Measured properties

CuGaSe2 (free exciton) | measured | exciton binding energy 13 meV
Cu2O (1s state, includes central-cell effect) | measured | exciton binding energy 133 meV
TlBr (Pm-3m, CsCl structure, direct X6+ x X6- exciton, 1s, longitudinal-valley state (peak 1B), 4.2 K) | measured | exciton binding energy 9.2 meV
Si (indirect free exciton) | measured | exciton binding energy 15 meV
LiH (free exciton) | measured | exciton binding energy 40 meV
Si (Fd-3m, diamond) | measured | exciton binding energy 15 meV
CdS (A exciton) | measured | exciton binding energy 28 meV
InP (film, 2 K) | measured | exciton binding energy 5 meV